Measured properties

In the laboratory, Fe (α, for Fe, 1073 K) shows a diffusion coefficient of 4e-12 cm²/s.
In the laboratory, Si (enhanced tail beyond heavily arsenic-doped layer's junction, N2 + 0.5% O2 anneal, for P, 1173 K) shows a diffusion coefficient of 1.5e-14 cm²/s.
According to lab measurements, Fe (Im-3m, α, chemical diffusion, extrapolated to zero Zn, ferromagnetic, for Zn, 1000 K) has a diffusion coefficient of 4.51e-13 cm²/s.
In the laboratory, MgO (presumed lattice diffusion, from slower second stage of exchange, for O, 1173 K) shows a diffusion coefficient of 2.2e-22 cm²/s.